Measured properties

Q: What band gap has been measured for CsZnYbS3 ((010) face)?
A: 2.6 eV.

Task: give the experimental result for Sn (gray, 300 K).
Answer: band gap 0.0 eV

Q: What band gap has been measured for TlInGeSe4 (monoclinic)?
A: 1.9 eV.

Q: What band gap has been measured for InAs (extrapolated to 0 K, Varshni fit, 0 K)?
A: 0.4 eV.

Task: give the experimental result for Ru2Si3 (P-4c2, tetragonal high-temperature phase, high-temperature phase, gap derived from resistivity, resistivity vs temperature).
Answer: band gap 0.4 eV

Task: give the experimental result for C (Fd-3m, diamond, natural diamond).
Answer: band gap 5.5 eV

Q: What band gap has been measured for CuGa2.5In2.5S4Se4 (film, spray pyrolysis)?
A: 1.4 eV.

Q: What band gap has been measured for CdS (direct)?
A: 2.5 eV.

Task: give the experimental result for TmTe (4f13 to 4f12 5d gap, approximate).
Answer: band gap 0.3 eV

Task: give the experimental result for Li2CdSnSe4 (orthorhombic).
Answer: band gap 2.2 eV

Q: What band gap has been measured for AlSb (indirect, X valley, 300 K)?
A: 1.6 eV.

Q: What band gap has been measured for As (amorphous, 300 K)?
A: 1.2 eV.